Reported measurements

Si (transverse, 4 K) was studied experimentally, and its electron mass equals 0.19 m_e. GaSb (density-of-states, degenerate surface electron layer, p-type electrode) was studied experimentally, and its electron mass equals 0.06 m_e. InP (Γ valley, 298 K) was studied experimentally, and its electron mass equals 0.077 m_e. GaP (X valley, longitudinal, 298 K) was studied experimentally, and its electron mass equals 4.8 m_e. BaSnO3 (Pm-3m, film, 7.6e+20 carriers per cm³, cubic perovskite, degenerate n-type) was studied experimentally, and its electron mass equals 0.36 m_e. As measured, In2O3 (crystalline) is found to have an electron mass of 0.3 m_e. ZnSe was studied experimentally, and its electron mass equals 0.15 m_e. As measured, AlSb (F-43m, 2e+18 carriers per cm³, zincblende, 300 K) is found to have an electron mass of 0.3 m_e. Sn (Fd-3m, gray tin (α), density-of-states, light electrons, 1.3 K) was studied experimentally, and its electron mass equals 0.0236 m_e. As measured, Bi2Te3 (R-3m, pocket principal axis m3) is found to have an electron mass of 0.081 m_e. As measured, CdS (cyclotron mass at 117 meV photon energy, B perpendicular to c) is found to have an electron mass of 0.157 m_e. As measured, InP (300 K) is found to have an electron mass of 0.077 m_e. PbTe (1e+19 carriers per cm³, density-of-states, per valley (4 valleys), n-type, 300 K) was studied experimentally, and its electron mass equals 0.13 m_e. As measured, Ge (diamond structure, L valley, longitudinal) is found to have an electron mass of 1.59 m_e. As measured, Bi0.89Sb0.11 (2e+15 carriers per cm³, cyclotron mass at Fermi level, L-point ellipsoid axis, along C2) is found to have an electron mass of 0.032 m_e. GaN (conduction band edge) was studied experimentally, and its electron mass equals 0.17 m_e.